Laboratory data

composition, source, optical gap [eV]
Cu3SnS4 (film), experimental, 1.47
"Sm2Ti2S2O5 (I4/mmm, powder, Ruddlesden-Popper type layered perovskite, UV-visible diffuse reflectance)", experimental, 2.1
"Cu3AsS4 (photoconductivity, 77 K)", experimental, 1.48
"ZnO (P63mc, film, wurtzite, direct, approximate value, spray-pyrolysed film, Tauc plot)", experimental, 3.3
"CdS (film, chemical bath deposited, no magnetic field)", experimental, 2.36
"CdGa2S4 (interpreted as indirect; reports disagree, absorption, 298 K)", experimental, 3.05
"BiOCl (powder, 2.5% Dy-doped, crystallite size about 8 nm, UV-vis diffuse reflectance)", experimental, 3.31
"GeS (amorphous, photon energy where absorption coefficient is 100 cm-1, 298 K)", experimental, 1.41
"TiO2 (I41/amd, powder, anatase, diffuse reflectance spectroscopy)", experimental, 3.27
"LiInSe2 (optical absorption, 298 K)", experimental, 2.85
"ZnTe (film, electrodeposited, approximate)", experimental, 2.15
"SiC (P63mc, 4H, exciton gap, 2 K)", experimental, 3.27
"ZnO (film, Tauc-Lorentz gap, deposited at 200 °C, annealed at 800 °C, spectroscopic ellipsometry)", experimental, 3.21
"ZnO (film, direct, electrodeposited nanocrystalline film, Tauc plot, 298 K)", experimental, 3.4
"CdSe (approximate optical threshold, optical absorption, 298 K)", experimental, 1.8
Sb2O3 (orthorhombic), experimental, 3.3
"CdTe (film, cubic, direct, on (Cd-Zn)S/FTO, annealed after CdCl2 treatment, Tauc plot)", experimental, 1.49
"ZnS (powder, direct-transition Tauc extrapolation, commercial bulk powder, 33 nm crystallites, diffuse reflectance UV-Vis)", experimental, 3.6
"Bi2Ti2O7 (Fd-3m, powder, pyrochlore, sample BT2, hydrothermal, from absorption onset wavelength, UV-vis absorption edge, 298 K)", experimental, 2.87
"Sb2Se3 (film, electrodeposited, annealed at 300 C, p-type, optical absorption)", experimental, 1.05
"In2O3 (film, direct allowed, 74.3 nm thick, O2 pressure 5E-5 mbar, annealed at 360 C, Tauc plot)", experimental, 3.6
"InSb (approximate one-photon absorption edge, 298 K)", experimental, 0.18
"SiC (P63mc, 2H, excitonic energy gap, optical absorption, 4 K)", experimental, 3.33
"B (R-3m, β-rhombohedral, steepest point of absorption edge, optical absorption, 298 K)", experimental, 1.54
"Ge20Se80 (amorphous, bulk glass)", experimental, 2.08
"Cr2O3 (film, indirect, crystalline CVD film annealed at 500 C, optical transmission)", experimental, 3.2
"Ga2Te3 (optical, 300 K)", experimental, 1.35
"PbTe (approximate; linear fit extrapolated to 0 K, optical absorption, 0 K)", experimental, 0.18
NiPS3 (monoclinic), experimental, 1.6
"SiC (P63mc, 6H, indirect, lowest absorption edge, phonons and excitons neglected, optical absorption)", experimental, 3.0
"Al0.35In0.65N (film, apparent gap, high residual carrier concentration, optical transmittance, 298 K)", experimental, 2.1
"Ge2Sb2Te5 (amorphous, optical absorption)", experimental, 0.7